Values from experiment

[lab-measured] Ca2SiO4 (β, mean of distances under 3 A, for Ca-O): bond length = 2.5 Å
[lab-measured] La0.33Ca0.33Sr0.34MnO3 (I4/mcm, powder, tetragonal perovskite, four shorter in-plane bonds, for Mn-O): bond length = 1.909 Å
[lab-measured] Fe2TiO5 (pseudobrookite, 2 middle of 6 bonds, for Ti-O): bond length = 1.98 Å
[lab-measured] KNa2AuO2 (Pnnm, for K-O): bond length = 2.85 Å
[lab-measured] CeIn3 (AuCu3 type, shortest Ce-Ce spacing, for Ce-Ce): bond length = 4.68 Å
[lab-measured] H2O (P63/mmc, Ih, for O-O, 223 to 233 K): bond length = 2.76 Å
[lab-measured] MgSO4(H2O)4 (water 2, H1, for O-H): bond length = 0.97 Å
[lab-measured] Tm (P63/mmc, hcp, for Tm-Tm): bond length = 3.48 Å
[lab-measured] Fe (Im-3m, δ, bcc, for Fe-Fe, 1667 K): bond length = 2.53 Å
[lab-measured] S4N4FeCl3 (P21/c, β, for Fe-Cl): bond length = 2.166 Å
[lab-measured] RbCaF3 (Pm-3m, perovskite, for Rb-F): bond length = 3.14 Å
[lab-measured] TcOF4 (longer bridging Tc-F bond, for Tc-F): bond length = 2.26 Å
[lab-measured] Bi4Ge3O12 (I-43d, eulytine, for Ge-O): bond length = 1.74 Å
[lab-measured] CaNaBeFSi2O6 (leucophanite, for Na-F): bond length = 2.38 Å
[lab-measured] CuF2 (P21/c, short bonds in section parallel to (1-10), for Cu-F): bond length = 1.93 Å
[lab-measured] CaSO4 (anhydrite, mean over SO4 tetrahedron, for S-O): bond length = 1.472 Å